{"formula": "ZrBe13", "source": "experimental", "melting point [°C]": 1920}
{"formula": "K2PO3F", "source": "experimental", "melting point [°C]": 880}
{"formula": "NiAl (Pm-3m, B2)", "source": "experimental", "melting point [°C]": 1680}
{"formula": "Ca2Al2SiO7 (gehlenite, congruent)", "source": "experimental", "melting point [°C]": 1590}
{"formula": "NbC (Fm-3m, halite, approximate)", "source": "experimental", "melting point [°C]": 3500}
{"formula": "Ba2Ga8GeSe2S14 (congruent)", "source": "experimental", "melting point [°C]": 994}
{"formula": "Al2Se3", "source": "experimental", "melting point [°C]": 980}
{"formula": "Gd2O3 (Ia-3, cubic, Mn2O3 type)", "source": "experimental", "melting point [°C]": 2420}
{"formula": "SrBr2", "source": "experimental", "melting point [°C]": 650}
{"formula": "Nd3S4 (I-43d, Th3P4 type)", "source": "experimental", "melting point [°C]": 2040}
{"formula": "TlZn2Cl5 (incongruent)", "source": "experimental", "melting point [°C]": 260}
{"formula": "Cd2P2Se6 (rhombohedral, incongruent)", "source": "experimental", "melting point [°C]": 755}
{"formula": "GaCl3", "source": "experimental", "melting point [°C]": 76}
{"formula": "LaAlO3", "source": "experimental", "melting point [°C]": 2050}
{"formula": "(NPF2)7 (cyclic heptamer)", "source": "experimental", "melting point [°C]": -61}
{"formula": "Fe3O4", "source": "experimental", "melting point [°C]": 1590}
{"formula": "H2O (ice, at 1.01325 bar)", "source": "experimental", "melting point [°C]": 0.0026}
{"formula": "Gd3Sc2Al3O12", "source": "experimental", "melting point [°C]": 1820}
{"formula": "PuGa2 (P6/mmm, AlB2 type, congruent)", "source": "experimental", "melting point [°C]": 1260}
{"formula": "NdS (Fm-3m, NaCl type)", "source": "experimental", "melting point [°C]": 2140}
{"formula": "Rh2Si (congruent)", "source": "experimental", "melting point [°C]": 1650}
{"formula": "N2H5ClO4 (solid, anhydrous salt)", "source": "experimental", "melting point [°C]": 137}
{"formula": "MgAl2O4", "source": "experimental", "melting point [°C]": 2130}
{"formula": "N2O3(SO3)2", "source": "experimental", "melting point [°C]": 230}
{"formula": "PuF4 (β-ZrF4 type)", "source": "experimental", "melting point [°C]": 1040}
{"formula": "Hg3Te2BrI (incongruent)", "source": "experimental", "melting point [°C]": 522}
{"formula": "K3ScCl6", "source": "experimental", "melting point [°C]": 818}
{"formula": "Sc(NO3)3", "source": "experimental", "melting point [°C]": 150}
{"formula": "MoSi2 (hexagonal)", "source": "experimental", "melting point [°C]": 2030}
{"formula": "CuGaGeS4 (tetragonal, approximate)", "source": "experimental", "melting point [°C]": 1000}
{"formula": "K3CrCl6", "source": "experimental", "melting point [°C]": 840}
{"formula": "NbC", "source": "experimental", "melting point [°C]": 3480}